Measured properties

[lab-measured] Ba2Si3O8 (amorphous): density = 4 g/cm³
[lab-measured] H0.5Al0.5(UO2)2(AsO4)2(H2O)20 (arsenuranospathite I): density = 2.5 g/cm³
[lab-measured] As2S3 (orpiment): density = 3.5 g/cm³
[lab-measured] FeO(OH) (γ, lepidocrocite): density = 4 g/cm³
[lab-measured] KAuO2 (Pmmm, powder): density = 7.1 g/cm³
[lab-measured] Mn3O4 (tetragonal): density = 4.8 g/cm³
[lab-measured] Ca3Al2(OH)12 (Ia-3d, hydrogarnet, X-ray density): density = 2.5 g/cm³
[lab-measured] As (grey metallic): density = 5.7 g/cm³
[lab-measured] CaLu2Se4 (rhombohedral CaHo2Se4 type): density = 6.1 g/cm³
[lab-measured] Fe3O4 (Fd-3m, magnetite, specific gravity, rounded to integer): density = 5 g/cm³
[lab-measured] TiN (cubic, theoretical density): density = 5.4 g/cm³
[lab-measured] Cu (fcc, depends on mechanical history, 293 K): density = 8.9 g/cm³